Experimental results

As measured, MgSiO3 (Pbca, enstatite, 300 K) is found to have a volume thermal expansion coefficient of 25 10⁻⁶/K.

As measured, ZrSiO4 (zircon, 673 K) is found to have a volume thermal expansion coefficient of 13.7 10⁻⁶/K.

As measured, NaF (Fm-3m, NaCl type, 303 to 348 K) is found to have a volume thermal expansion coefficient of 108 10⁻⁶/K.

I2 was studied experimentally, and its volume thermal expansion coefficient equals 235 10⁻⁶/K.

Al2O3 (crystalline, 298 K) was studied experimentally, and its volume thermal expansion coefficient equals 16 10⁻⁶/K.

Al2O3 (298 K) was studied experimentally, and its volume thermal expansion coefficient equals 15.1 10⁻⁶/K.

PbTiO3 (powder, cubic perovskite, above 490 C) was studied experimentally, and its volume thermal expansion coefficient equals 37.2 10⁻⁶/K.

As measured, MgSiO3 (perovskite, at about the Debye temperature) is found to have a volume thermal expansion coefficient of 30 10⁻⁶/K.

Y (P63/mmc, α, hcp) was studied experimentally, and its volume thermal expansion coefficient equals 31.7 10⁻⁶/K.

V was studied experimentally, and its volume thermal expansion coefficient equals 24.9 10⁻⁶/K.

CsCl (Pm-3m, CsCl type, near the transition temperature) was studied experimentally, and its volume thermal expansion coefficient equals 125 10⁻⁶/K.

S (orthorhombic, 0 to 291 K) was studied experimentally, and its volume thermal expansion coefficient equals 139 10⁻⁶/K.